| formula | linear thermal expansion coefficient [10⁻⁶/K], lab-measured |
|---|---|
| Be2C (ceramic, hot-pressed or sintered, 298 to 1073 K) | 10.4 |
| BeO (ceramic, 98% pure, 293 K) | 5.9 |
| B2O3 (amorphous) | 15.1 |
| C (graphite, highly oriented plate from Kapton, 3000 C, in the basal plane) | -1 |
| YBaCo3.2Fe0.8O7 (ceramic, mean, in air, oxygen content nonstoichiometric (delta), 750 to 1273 K) | 10 |
| Si3N4 (ceramic, commercial dense grade, 298 to 1073 K) | 3.3 |
| H2O (ice) | 56 |
| Ta (bcc, 298 to 773 K) | 6.53 |
| SrMo0.5V0.5O3 (perovskite, oxygen-deficient, in air, 373 to 773 K) | 13.3 |
| InN (P63mc, wurtzite, in the basal plane, 190 K) | 3.4 |
| Ta (773 K) | 6.8 |
| Nb2O5 (film, dual ion beam sputtered) | 4.9 |